{"formula": "SrF2 (for F)", "source": "measured", "interstitial migration energy [eV]": 0.93}
{"formula": "Ge (p-type, electron-irradiated, approximate, for In, 220 to 270 K)", "source": "measured", "interstitial migration energy [eV]": 0.7}
{"formula": "PbF2 (Fm-3m, β, for F)", "source": "measured", "interstitial migration energy [eV]": 0.48}
{"formula": "Si (interstitial 3d impurity, migration enthalpy from diffusion, for Co)", "source": "measured", "interstitial migration energy [eV]": 0.37}
{"formula": "Ni (self-interstitial, for Ni)", "source": "measured", "interstitial migration energy [eV]": 0.15}
{"formula": "CaF2 (H center, from conductivity, for F)", "source": "measured", "interstitial migration energy [eV]": 0.83}
{"formula": "AgCl (for Ag)", "source": "measured", "interstitial migration energy [eV]": 0.018}
{"formula": "Pb (for Pb)", "source": "measured", "interstitial migration energy [eV]": 0.01}
{"formula": "Si (for Si)", "source": "measured", "interstitial migration energy [eV]": 0.51}
{"formula": "KCl (neutral halogen interstitial (H-center), after electron pulse irradiation, for Cl)", "source": "measured", "interstitial migration energy [eV]": 0.075}
{"formula": "Ge (for Ge, 200 K)", "source": "measured", "interstitial migration energy [eV]": 0.6}
{"formula": "Ge (p-type, electron irradiated, approximate, for Ga, 220 to 270 K)", "source": "measured", "interstitial migration energy [eV]": 0.4}
{"formula": "BaF2 (for F)", "source": "measured", "interstitial migration energy [eV]": 0.76}
{"formula": "Si (for B, 175 to 195 K)", "source": "measured", "interstitial migration energy [eV]": 0.6}
{"formula": "Zr (α (hcp), self-interstitial, for Zr)", "source": "measured", "interstitial migration energy [eV]": 0.26}
{"formula": "V (impurity interstitial, for N)", "source": "measured", "interstitial migration energy [eV]": 1.5}
{"formula": "Cu (Fm-3m, fcc, self-interstitial, stage I after low-temperature irradiation, for Cu)", "source": "measured", "interstitial migration energy [eV]": 0.117}
{"formula": "Si (neutral charge state, approximate, for Si, 540 to 600 K)", "source": "measured", "interstitial migration energy [eV]": 1.5}
{"formula": "Zr (P63/mmc, α (hcp), for Zr)", "source": "measured", "interstitial migration energy [eV]": 0.3}
{"formula": "Pd (from recovery stage around 150 K, for Pd)", "source": "measured", "interstitial migration energy [eV]": 0.1}
{"formula": "Ag (Fm-3m, fcc, for Ag)", "source": "measured", "interstitial migration energy [eV]": 0.09}
{"formula": "Mo (bcc, self-interstitial, stage I recovery after irradiation, for Mo)", "source": "measured", "interstitial migration energy [eV]": 0.083}
{"formula": "AgCl (non-colinear interstitialcy mechanism, for Ag)", "source": "measured", "interstitial migration energy [eV]": 0.132}
{"formula": "AgI (α, for Ag, 423 to 523 K)", "source": "measured", "interstitial migration energy [eV]": 0.14}